Experimental results

Experiment gives Ti (α, along c, 273 to 873 K) a linear thermal expansion coefficient of 10.65 10⁻⁶/K. Experiment gives Zn (in the basal plane, 150 K) a linear thermal expansion coefficient of 8 10⁻⁶/K. Experiment gives CdS (along c, 293 K) a linear thermal expansion coefficient of 4 10⁻⁶/K. Experiments find that Zr (P63/mmc, α (hcp), commercially pure grade 702, may contain Hf, 298 K) has a linear thermal expansion coefficient of 5.89 10⁻⁶/K. Experiment gives Pb (polycrystal, sand cast corroding lead) a linear thermal expansion coefficient of 28.8 10⁻⁶/K. Experiment gives TiC (1273 K) a linear thermal expansion coefficient of 7.7 10⁻⁶/K. Experiment gives WC (ceramic) a linear thermal expansion coefficient of 5.8 10⁻⁶/K. Experiment gives Na (Im-3m, bcc, 273 K) a linear thermal expansion coefficient of 68.93 10⁻⁶/K. Experiment gives BaFe12O19 (P63/mmc, magnetoplumbite, along c, 293 K) a linear thermal expansion coefficient of 12 10⁻⁶/K. Experiment gives Yb (fcc, 293 K) a linear thermal expansion coefficient of 25.1 10⁻⁶/K. Experiment gives Gd (along c, 310 K) a linear thermal expansion coefficient of -5 10⁻⁶/K. Experiments find that Al0.9957Mo0.0043 (rapidly quenched foil, 1.5 wt% Mo, 293 K) has a linear thermal expansion coefficient of 19.2 10⁻⁶/K. Experiment gives Sb (hexagonal, 273 to 373 K) a linear thermal expansion coefficient of 10.9 10⁻⁶/K. Experiment gives AgI (in the basal plane, 313 K) a linear thermal expansion coefficient of 0.65 10⁻⁶/K. Experiment gives Nb (293 K) a linear thermal expansion coefficient of 7.31 10⁻⁶/K. Experiment gives W (273 to 2048 K) a linear thermal expansion coefficient of 5.18 10⁻⁶/K. Experiment gives FeTe2 (along b, 800 K) a linear thermal expansion coefficient of 80 10⁻⁶/K. Experiments find that GdVO4 (I41/amd, approximate literature average, along a) has a linear thermal expansion coefficient of 2 10⁻⁶/K. Experiments find that Ti (hexagonal, along c, 298 K) has a linear thermal expansion coefficient of 5.6 10⁻⁶/K. Experiment gives NbC (mean coefficient) a linear thermal expansion coefficient of 6.6 10⁻⁶/K. Experiment gives Nb (1500 K) a linear thermal expansion coefficient of 9.3 10⁻⁶/K. Experiments find that Al2O3 (ceramic, 99% Al2O3 ceramic, 298 to 573 K) has a linear thermal expansion coefficient of 6.8 10⁻⁶/K. Experiments find that SiC (ceramic, pressureless sintered, density 3.13 g/cm3, 298 to 1473 K) has a linear thermal expansion coefficient of 4.8 10⁻⁶/K. Experiments find that Al2O3 (ceramic, mean up to about 1000 C) has a linear thermal expansion coefficient of 9 10⁻⁶/K.